Values from experiment

By experiment, one obtains for Ge (acceptor, for Ga) a defect level above the valence band of 11.32 meV.

By experiment, one obtains for Si (hole trap activation energy, for Sn-vacancy pair) a defect level above the valence band of 70 meV.

By experiment, one obtains for GaN (acceptor, for Mg) a defect level above the valence band of 171 meV.

By experiment, one obtains for GaAs (acceptor, Ga site, low concentration, for Mg) a defect level above the valence band of 28.8 meV.

Measurements on SiC (R3m, 15R, acceptor, hexagonal-like site, for Al) yield a defect level above the valence band of 221 meV.

By experiment, one obtains for SiC (4H, acceptor, shallowest level, for Al) a defect level above the valence band of 200 meV.

Measurements on GaAs (acceptor, Ga site, low temperature, for Zn) yield a defect level above the valence band of 30.7 meV.

By experiment, one obtains for Hg0.78Cd0.22Te (7.2e+16 carriers per cm³, acceptor, for Sb) a defect level above the valence band of 2 meV.

By experiment, one obtains for Ge (acceptor, neutral, substitutional, for Al) a defect level above the valence band of 10.8 meV.

By experiment, one obtains for GaAs (acceptor, As site, for Sn) a defect level above the valence band of 171 meV.

By experiment, one obtains for ZnO (deep acceptor, Zn site, for Na) a defect level above the valence band of 600 meV.

By experiment, one obtains for GaAs (acceptor, Ga site, optical, for Cd) a defect level above the valence band of 34.7 meV.

By experiment, one obtains for ZnSe (acceptor, deeper of two listed levels, for P) a defect level above the valence band of 500 meV.

By experiment, one obtains for GaAs (acceptor binding energy, for Mg) a defect level above the valence band of 28 meV.

Measurements on ZnSe (acceptor, on Zn site, for Na) yield a defect level above the valence band of 128 meV.

By experiment, one obtains for InSb (acceptor activation energy, for Fe) a defect level above the valence band of 13 meV.

By experiment, one obtains for ZnO (film, acceptor, compensation ratio 0.8, N about 2e20 cm-3, for N) a defect level above the valence band of 100 meV.

Measurements on CuGaSe2 (acceptor on Se site, for As) yield a defect level above the valence band of 45 meV.

By experiment, one obtains for InP (acceptor, on P site, for C, 1.8 K) a defect level above the valence band of 41.3 meV.

By experiment, one obtains for ZnO (film, acceptor, optical binding energy from free-electron-acceptor peak, P-implanted, for P, 8 K) a defect level above the valence band of 120 meV.

By experiment, one obtains for Ge (for Cd) a defect level above the valence band of 160 meV.

Measurements on Si (acceptor, ground state, for Ga) yield a defect level above the valence band of 73.9 meV.

Measurements on Si (acceptor, activation energy, approximate, for B) yield a defect level above the valence band of 45 meV.

Measurements on GaAs (acceptor, As site, approximate, for Ge) yield a defect level above the valence band of 40 meV.